composition & method & refractive index \\
\hline
ZnFe2O4 (at 671 nm) & experiment & 2.36 \\
As2S3 (amorphous, film, at 627 nm, 298 K) & experiment & 2.8337 \\
Se (amorphous, at 400 nm, glassy) & experiment & 2.94 \\
NH4MgPO4(H2O)6 (at 589 nm, least principal value) & experiment & 1.495 \\
Mg5F2Si2O8 (at 589 nm, least principal value) & experiment & 1.582 \\
Na0.784Ca0.216Al1.216Si2.784O8 (at 589 nm, plagioclase (oligoclase), high-temperature, greatest principal value) & experiment & 1.5459 \\
Ba2Al4(CO3)4(OH)8(H2O)3 (at 589 nm, dresserite, least principal value) & experiment & 1.518 \\
Al2O3 (film, native oxide on evaporated aluminium) & experiment & 1.7 \\
CaHPO4 (P-1, at 589 nm, monetite, greatest principal value) & experiment & 1.635 \\
Be3Al2Si6O18 (at 589.3 nm, in the basal plane) & experiment & 1.5778 \\
(NH4)2SO4 (at 530 nm, wavelength approximate, 298 K) & experiment & 1.53 \\
NaAl(SO4)2(H2O)12 (at 486.1 nm, cubic (soda alum)) & experiment & 1.4441 \\
Si (at 400 nm) & experiment & 5.67 \\
GaAs (long-wavelength electronic limit n_inf, extrapolated) & experiment & 3.32 \\
CaAl2Si4O12(H2O)6 (at 589 nm, chabasite, along c) & experiment & 1.481 \\
TiO2 (P42/mnm, at 580 nm, rutile, along c) & experiment & 2.918 \\